Reported measurements

| compound | unit cell, experimental |
|---|---|
| HgCl2 (HgCl2 type, orthorhombic) | a = 12.735 Å, b = 5.963 Å, c = 4.325 Å |
| CoS (P63/mmc, NiAs type) | a = 3.36 Å |